{"formula": "Ca1.04Al2.07Si0.93O6 (at 589 nm, clinopyroxene, least principal value)", "source": "measured", "refractive index": 1.709}
{"formula": "SiC (P63mc, 6H)", "source": "measured", "refractive index": 2.72}
{"formula": "PbTe (at 1240 nm)", "source": "measured", "refractive index": 4.55}
{"formula": "BaSi2O5 (Pnma, at 589 nm, sanbornite, greatest principal value)", "source": "measured", "refractive index": 1.625}
{"formula": "Ca4Al2(OH)14(H2O)6 (P21, at 589 nm, hydrocalumite, least principal value)", "source": "measured", "refractive index": 1.535}
{"formula": "ScPO4(H2O)2 (at 589 nm, kolbeckite)", "source": "measured", "refractive index": 1.59}
{"formula": "K2CrO4 (red light, middle principal value)", "source": "measured", "refractive index": 1.722}
{"formula": "CaMgSiO4 (at 589 nm, monticellite (olivine type))", "source": "measured", "refractive index": 1.649}
{"formula": "Na2Fe2Al(PO4)3 (P21/c, at 589 nm, wyllieite, natural mineral with minor Mn, Mg, Ca, least principal value)", "source": "measured", "refractive index": 1.688}
{"formula": "AgAlSe2 (I-42d, chalcopyrite)", "source": "measured", "refractive index": 2.47}
{"formula": "S (at 589 nm, rhombic α, middle principal value, 298 K)", "source": "measured", "refractive index": 2.0377}
{"formula": "Y2O2S (P-3m1)", "source": "measured", "refractive index": 2.15}